{"formula": "Pu0.965Ga0.035 (δ, 773 K)", "source": "experimental", "resistivity [μΩ cm]": 108}
{"formula": "Ti (hexagonal, in the basal plane, 298 K)", "source": "experimental", "resistivity [μΩ cm]": 45.4}
{"formula": "Tb (293 K)", "source": "experimental", "resistivity [μΩ cm]": 116}
{"formula": "TiB2 (P6/mmm, ceramic, >95% dense, 673 K)", "source": "experimental", "resistivity [μΩ cm]": 36}